Values from experiment

According to lab measurements, Gd (P63/mmc, hP4-La type, to cF4-Cu type, 298 K) has a transition pressure of 26 GPa. According to lab measurements, Er (P63/mmc, hP2-Mg, to hR9-Sm type, 298 K) has a transition pressure of 12.4 GPa.